Measured properties

- MnO: melting point (measured) 1780 °C
- GeS2: melting point (measured) 825 °C
- KHF2: melting point (measured) 239 °C
- CuBr: melting point (measured) 496 °C
- RaCl2: melting point (measured) 1000 °C
- NiSi (congruent): melting point (measured) 992 °C
- Mo8Ga40In (R-3, rhombohedral, V8Ga41 type, approximate; monoclinic phase found after cooling): melting point (measured) 833 °C
- BaCO3: melting point (measured) 1560 °C
- TiMn (β, incongruent (peritectic), about 52 at.% Mn): melting point (measured) 1200 °C
- Li2CO3 (decomposes below melting point): melting point (measured) 735 °C
- Al2O3 (α): melting point (measured) 2020 °C
- Tl2O: melting point (measured) 580 °C
- Cs2GeF6: melting point (measured) 675 °C
- K2NaCo(NO2)6(H2O): melting point (measured) 135 °C
- Pb2SiO4: melting point (measured) 740 °C
- FeS (pure compound): melting point (measured) 1190 °C